Laboratory data

- Si (for H, 1273 to 1473 K): activation energy of diffusion (experimental) 0.47701 eV
- Ge (for Ge): activation energy of diffusion (experimental) 3.14 eV
- Cu (for Ni): activation energy of diffusion (experimental) 2.333 eV
- Ta (α, for H): activation energy of diffusion (experimental) 0.12 eV
- Au (for H, 773 to 1213 K): activation energy of diffusion (experimental) 0.245 eV
- Cu3Sn (for Sn): activation energy of diffusion (experimental) 1.2 eV
- YBa2Cu3O7 (self-diffusion, oxygen content 7-delta, summary of bulk sample results, for O, in the basal plane): activation energy of diffusion (experimental) 1.2 eV
- AgBr (Cd2+ impurity, saturation value at 2-4 mol% Cd, approximate fit, for Cd, 473 to 673 K): activation energy of diffusion (experimental) 0.7152 eV
- SiO2 (α-quartz, muonium hopping between trap sites, low-temperature region, hop rate taken equal to relaxation rate, for Mu): activation energy of diffusion (experimental) 0.062 eV
- GaAs (for Sn, 1173 to 1373 K): activation energy of diffusion (experimental) 2.7 eV
- Fe (α (bcc), impurity diffusion, for Co): activation energy of diffusion (experimental) 2.4 eV
- SrTiO3 (Mn-doped, approximate value, for H): activation energy of diffusion (experimental) 1.3 eV